Reported measurements

| composition | formation enthalpy [kJ/mol], lab-measured |
|---|---|
| FeAl2O4 (hercynite, 298 K) | -1950.5 |
| Ca2Al2SiO7(H2O)5.5 (AFm, 298 K) | -5603.4 |
| TiO (α, 298 K) | -518 |
| CuCl2 | -219.6 |
| CaTiO3 (298 K) | -1660.6 |
| LiTl (Pm-3m, B2) | -53.6 |
| CrF3 (298 K) | -1113.9 |
| Al2O3 (298 K) | -1630 |
| Al2O3 | -1663 |
| LiAlSi2O6 (α-spodumene) | -3055 |
| Mn2O3 (298 K) | -971.6 |
| CaH2 (standard heat of formation, 298 K) | -186 |
| SbOCl (monoclinic, 298 K) | -380.7 |
| P2O5 (298 K) | -1506 |
| BeSeO4 | -947 |
| BaSeO4 (orthorhombic) | -1145 |